Measured properties

compound & method & Young's modulus [GPa] \\
\hline
Pt (polycrystal, drawn wire) & experiment & 167.14 \\
Fe & experiment & 192.2 \\
Be (wire or fibre, typical value) & experiment & 300 \\
Cr (293 K) & experiment & 279 \\
Ag (fcc, 298 K) & experiment & 78.89 \\
MgAl2O4 (ceramic, spinel, ceramic body, 298 K) & experiment & 234 \\
Al2O3 (ceramic, about 5% porosity) & experiment & 365.5 \\
SiC (sublimed, 0% porosity) & experiment & 475 \\
Rh (Fm-3m, fcc, 293 K) & experiment & 378 \\
Al2O3 (R-3c, corundum, c-axis orientation 45°, along 45° to c) & experiment & 352 \\
Se (trigonal, isotropic value calculated from elastic data) & experiment & 23.4 \\
Al (fcc, minimum over crystal directions) & experiment & 63.7 \\
Ni (fcc, 298 K) & experiment & 197 \\
MoBe12 (1644 K) & experiment & 82.7 \\
(ZrO2)0.98(Y2O3)0.02 (ceramic, pulsed current sintered 1500 C 6 min, 99.3% dense, minor Al2O3) & experiment & 208 \\
MgO (magnesia) & experiment & 310 \\
Ag (bulk) & experiment & 80 \\
Mo (recrystallised) & experiment & 323.62 \\
Fe (commercial purity, typical value) & experiment & 207 \\
Mo & experiment & 324.1 \\
Ru & experiment & 417 \\
In & experiment & 13 \\
Cu (polycrystal, 99.98% Cu, 644 K) & experiment & 94.5 \\
Be (I-70 grade, 298 K) & experiment & 287 \\
AuSn2 (interfacial layer) & experiment & 103 \\
Al2O3 (R-3c, corundum) & experiment & 414 \\
Sm0.58Y0.42S (Fm-3m, NaCl type, along [111]) & experiment & 71.79 \\
B (fibre or wire) & experiment & 420 \\
Pb (Fm-3m, fcc, 293 K) & experiment & 24 \\
SiC (ceramic, pressureless sintered, at least 97 wt% SiC, density 3.1 g/cm3) & experiment & 353 \\
MoS2 (2D nanosheet, in the basal plane) & experiment & 270 \\
Cu (polycrystal, electrolytic tough pitch, C11000, 298 K) & experiment & 115 \\